{"formula": "FeCr (σ, tetragonal)", "source": "measured", "unit cell": "a = 8.79 Å, c = 4.56 Å"}
{"formula": "KF (Fm-3m, NaCl structure, 298 K)", "source": "measured", "unit cell": "a = 5.344 Å"}
{"formula": "NiSe (R3m, millerite type, below room temperature, hexagonal cell)", "source": "measured", "unit cell": "a = 10.005 Å, c = 3.351 Å"}
{"formula": "NH4CdF3 (powder, orthorhombic perovskite)", "source": "measured", "unit cell": "a = 6.179 Å, b = 8.879 Å, c = 6.165 Å"}